C (amorphous, film, a-C, dc magnetron sputtered at 500 W) | experimental | density 1600 kg/m³
Si (cubic) | experimental | density 2330 kg/m³
Bi2S3 | experimental | density 6780 kg/m³
ZrB12 (Fm-3m, UB12 type) | experimental | density 3630 kg/m³
Ce (γ, fcc) | experimental | density 6710 kg/m³
Ne (solid, 5 K) | experimental | density 1520 kg/m³
Cd (373 K) | experimental | density 8640 kg/m³
H2O (ice, below 0 C) | experimental | density 917 kg/m³